[measured] HgS (at 5300 nm, in the basal plane, 293 K): refractive index = 2.63
[measured] CaSiO3 (at 589 nm, parawollastonite, middle principal value): refractive index = 1.63
[measured] CaSiO3 (at 589 nm, wollastonite-2M, greatest principal value): refractive index = 1.632
[measured] CaHPO4 (at 589 nm, monetite, least principal value): refractive index = 1.587
[measured] Sc2Ge2O7 (at 589 nm, greatest principal value): refractive index = 1.847
[measured] HgO (Pnma, at 589 nm, montroydite, middle principal value): refractive index = 2.5
[measured] LiNbO3 (at 632.8 nm, Li-rich, Li/Nb = 0.996, vapour transport equilibrated, in the basal plane, 298 K): refractive index = 2.2878
[measured] Si (at 1529 nm, 293 K): refractive index = 3.4784
[measured] TiO2 (P42/mnm, powder, rutile, white pigment, average index): refractive index = 2.76
[measured] SiO2 (at 198 nm, α-quartz, along c, 298 K): refractive index = 1.6639
[measured] SiO2 (at 589 nm, tridymite M (monoclinic), natural, least principal value): refractive index = 1.477
[measured] H4Fe2Si2O9(H2O)2 (at 589 nm, canbyite, average, indices variable, middle principal value): refractive index = 1.58
[measured] Mg0.5Fe0.5SiO3 (at 589 nm, clinohypersthene, greatest principal value): refractive index = 1.735
[measured] Ca3(B3O3(OH)6)2(H2O)2 (C2/c, at 589 nm, nifontovite, greatest principal value): refractive index = 1.584
[measured] CdTe (at 1060 nm): refractive index = 3
[measured] ZnSe (film, at 550 nm, evaporated layer): refractive index = 2.65